[measured] H4(NH4)2Fe2(PO4)4(H2O)1 (at 589 nm, least principal value): refractive index = 1.655
[measured] H2Ca5(AsO4)4(H2O)4 (C2/c, at 589 nm, sainfeldite, greatest principal value): refractive index = 1.616
[measured] Ca5(PO4)3(OH) (P63/m, at 589 nm, hydroxylapatite, along c): refractive index = 1.644
[measured] CaMg0.908Ti0.092Al0.184Si1.816O6 (at 589 nm, clinopyroxene, middle principal value): refractive index = 1.695
[measured] RbAlSi3O8 (at 589 nm, monoclinic, probably sanidine structure, least principal value): refractive index = 1.524
[measured] Mg(OH)2 (P-3m1, at 589 nm, brucite, along c): refractive index = 1.584
[measured] CaAlB3O7 (at 589 nm, johachidolite, least principal value): refractive index = 1.715
[measured] Rb2Mg(SO4)2(H2O)6 (at 589 nm, monoclinic Tutton's salt, least principal value): refractive index = 1.4672
[measured] InP (at 1060 nm): refractive index = 3.42
[measured] CdSe (along c): refractive index = 2.47
[measured] NaHCO3(H3BO3)(H2O)2 (C2, at 589 nm, qilianshanite, greatest principal value): refractive index = 1.486
[measured] ThO2 (film, at 215 nm, 95.2 nm thick film): refractive index = 2.102
[measured] MgF2 (film): refractive index = 1.4
[measured] BaTiO3 (tetragonal, along c): refractive index = 2.426
[measured] Na10Th2(SO4)9(H2O)5 (middle principal value): refractive index = 1.537
[measured] NaCaAlSi2O7 (P-421m, at 589 nm, sodium melilite, along c): refractive index = 1.575
[measured] Y4MgSi3O13 (P63/m, at 589 nm, apatite, in the basal plane): refractive index = 1.82
[measured] MnCs2(SO4)2(H2O)6 (at 589 nm, greatest principal value, 298 K): refractive index = 1.5025
[measured] Ca2FeSi2O7 (at 589 nm, ferroåkermanite, along c): refractive index = 1.673
[measured] Na2SO4(H2O)10 (at 589 nm, mirabilite, single value): refractive index = 1.394
[measured] MgF2 (film, at 2000 nm, coating material, approximate wavelength (near infrared)): refractive index = 1.35
[measured] Rb2Fe(SO4)2(H2O)6 (at 589 nm, least principal value): refractive index = 1.4815
[measured] TlBr (at 589 nm): refractive index = 2.42
[measured] Mg3(PO4)2 (at 589 nm, middle principal value): refractive index = 1.544
[measured] LiAlSi2O6 (at 589 nm, β-spodumene, tetragonal, along c): refractive index = 1.522
[measured] PbF2 (film, at 1000 nm): refractive index = 1.7
[measured] Ca4Al6Si6O24CO3 (at 589 nm, meionite (scapolite group), along c): refractive index = 1.558
[measured] LiIO3 (at 589 nm, hexagonal, in the basal plane, 298 K): refractive index = 1.8875
[measured] SiO2 (amorphous, at 193 nm, synthetic fused silica, HPFS 7980): refractive index = 1.5608
[measured] CaFeSi2O6 (C2/c, at 589 nm, hedenbergite, middle principal value): refractive index = 1.727
[measured] NH4H2PO4 (ordinary index n0, in the basal plane): refractive index = 1.53
[measured] Ca2Fe(PO4)2(H2O)4 (P-1, at 589 nm, anapaite, middle principal value): refractive index = 1.613